Experimental results

Experiments find that LiGaO2 (orthorhombic, class 2mm) has an elastic constant C33 of 164 GPa. Experiment gives NH4H2AsO4 an elastic constant C33 of 30 GPa.